Reported measurements

Fe0.651Ni0.349 (polycrystal, fcc, annealed) by measurement -> Young's modulus 130 GPa